Reported measurements

| composition | saturation moment per atom [μB], lab-measured |
|---|---|
| Nd(Co0.56Fe0.44)9Si2 (I41/amd, polycrystal, BaCd11-derived tetragonal, 300 K) | 1 |
| Pr2Fe17N2.5 (R-3m, Th2Zn17 type, 4.2 K) | 1.8 |
| NiFe2O4 (Fd-3m, inverse spinel, spontaneous magnetisation at 0 K, 0 K) | 0.33 |
| Er | 9.1 |
| Ni (zero-temperature moment) | 0.6 |